Reported measurements

- CuCr2Se4 (Fd-3m, spinel, B site, for Cr, 4.2 K): ordered moment (measured) 2.8 μB
- Nd (P63/mmc, double hcp, modulation amplitude, hexagonal sites, for Nd): ordered moment (measured) 2.3 μB